| Crystal | Band gap (eV) |
|---|---|
| UCu₂Ge₂ | 0 |
| CuInSe₂ | 1.02 |
| CuTlTe₂ | 0.9 |
| CsCuTeS₃ | 2.15 |